Laboratory data

In the laboratory, Si0.63Ge0.37 (polycrystal, 1.8e+20 carriers per cm³, n-type, P-doped, pressure-sintered and recrystallized, 99.5% dense) shows a Seebeck coefficient of -113 μV/K.
According to lab measurements, TiC0.83 (approximate value) has a Seebeck coefficient of -2.5 μV/K.
According to lab measurements, Al69.2Pd22.6Mn8.2 (quasicrystal, microprobe composition, nominal Al71Pd21Mn8, 300 K) has a Seebeck coefficient of 64 μV/K.
According to lab measurements, Pd has a Seebeck coefficient of -9.8 μV/K.
In the laboratory, Sr (500 K) shows a Seebeck coefficient of 4.2 μV/K.
According to lab measurements, Cr (200 K) has a Seebeck coefficient of 11.8 μV/K.
In the laboratory, Ce5Si3 shows a Seebeck coefficient of -1.7 μV/K.
According to lab measurements, Ge (1e+14 carriers per cm³, p-type, Ga-doped, 200 K) has a Seebeck coefficient of 1000 μV/K.
According to lab measurements, Fe (300 K) has a Seebeck coefficient of 15 μV/K.
According to lab measurements, Yb (500 K) has a Seebeck coefficient of 20.3 μV/K.
In the laboratory, Rh shows a Seebeck coefficient of 1.2 μV/K.
In the laboratory, CsBi4Te6 (1.5e+19 carriers per cm³, n-type, doped with 1.0% Te; carrier density measured at 267 K, 295 K) shows a Seebeck coefficient of -27.3 μV/K.
In the laboratory, Nb3B4 shows a Seebeck coefficient of -5.4 μV/K.
According to lab measurements, Al has a Seebeck coefficient of -1.3 μV/K.
In the laboratory, Sb2Te3 (film, 4e+20 carriers per cm³, p-type, sputtered, annealed at 200 C) shows a Seebeck coefficient of 104.2 μV/K.
According to lab measurements, Bi0.8Sb1.2Te3 (3.7e+19 carriers per cm³, p-type, in the basal plane, 298 K) has a Seebeck coefficient of 134 μV/K.
According to lab measurements, ZnC1.2Fe3 (antiperovskite, peak value, zero field, 125 K) has a Seebeck coefficient of 35 μV/K.
In the laboratory, IrP2 (6.9e+18 carriers per cm³, arsenopyrite, p-type, non-oriented crystal, grown from Sn(Cu) flux, 298 K) shows a Seebeck coefficient of 250 μV/K.
According to lab measurements, Ni0.74Al0.26 (polycrystal, nominal composition, 300 K) has a Seebeck coefficient of 0.8 μV/K.
According to lab measurements, Au (273 K) has a Seebeck coefficient of 1.7 μV/K.
In the laboratory, Pt shows a Seebeck coefficient of -5 μV/K.
According to lab measurements, Pb0.98Na0.02Te (polycrystal, 1.6e+20 carriers per cm³, p-type, nominal composition, spark plasma sintered, 300 K) has a Seebeck coefficient of 62 μV/K.
In the laboratory, Cr (bcc, before annealing, phonon-drag maximum, 40 K) shows a Seebeck coefficient of 6.3 μV/K.
According to lab measurements, Al (99.7% pure, 273 K) has a Seebeck coefficient of -1.29 μV/K.